Mg2Sn (298 K) | measured | hole mobility 250 cm²/(V s)
In0.53Ga0.47As (300 K) | measured | hole mobility 200 cm²/(V s)
CdTe (cubic, 300 K) | measured | hole mobility 95 cm²/(V s)
Ba0.03Sr0.97TiO3 (from Jonker-type combined analysis, 1273 K) | measured | hole mobility 0.1 cm²/(V s)
InSb (approximate, highest value, indirectly determined, 298 K) | measured | hole mobility 700 cm²/(V s)
Cu2O (film, 3e+15 carriers per cm³, as-grown sputtered film on quartz, 70 nm grains, Hall, 298 K) | measured | hole mobility 10 cm²/(V s)
Ge0.99Mn0.01Te (1.2e+21 carriers per cm³, 300 K) | measured | hole mobility 30 cm²/(V s)
Si (273 K) | measured | hole mobility 520 cm²/(V s)
ZnO (film, 9e+16 carriers per cm³, p-type, N-doped, MBE-grown) | measured | hole mobility 2 cm²/(V s)
InP (purest available material, drift, 300 K) | measured | hole mobility 150 cm²/(V s)
GaSb (bulk, approximate value, 300 K) | measured | hole mobility 1400 cm²/(V s)
Sb2Te3 (film, 2.7e+19 carriers per cm³, p-type, MBE-grown, annealed at 423 K) | measured | hole mobility 32.13 cm²/(V s)
MnTe (3.6e+19 carriers per cm³, p-type, hole density as measured at 77 K, 307 K) | measured | hole mobility 7 cm²/(V s)
InP (film, p-type layer grown from Pr-treated melt, maximum, Hall, 130 K) | measured | hole mobility 848 cm²/(V s)
InAs (ZnS type) | measured | hole mobility 460 cm²/(V s)
SnS (P213, film, 5.9e+11 carriers per cm³, cubic) | measured | hole mobility 77.7 cm²/(V s)
InP (4.2e+17 carriers per cm³, p-type, Zn-doped, 300 K) | measured | hole mobility 105 cm²/(V s)
CdSc2S4 (Fd-3m, 2e+12 carriers per cm³, spinel, p-type, Cr-doped) | measured | hole mobility 43 cm²/(V s)
GaAs (film, 1.2e+19 carriers per cm³, p-type, MLE grown at 700 C, no illumination, Hall) | measured | hole mobility 68 cm²/(V s)
Si (low-field, 300 K) | measured | hole mobility 480 cm²/(V s)
SnTe (300 K) | measured | hole mobility 510 cm²/(V s)
GaP (highest experimental value, Hall, 77 K) | measured | hole mobility 2000 cm²/(V s)
InAs (intrinsic, 298 K) | measured | hole mobility 500 cm²/(V s)
CuInSe2 (1e+18 carriers per cm³, p-type, annealed under maximum Se) | measured | hole mobility 10 cm²/(V s)